The bandgap is 3.8 eV for Tb₂O₃, 5.15 eV for In(OH)₃, 5.7 eV for Gd₃Ga₅O₁₂ and 3.34 eV for NiAl₂O₄.